Experimental results

[measured] V42Fe8.3Ti28Cr21.7 (Im-3m, bcc): unit cell = a = 3.04 Å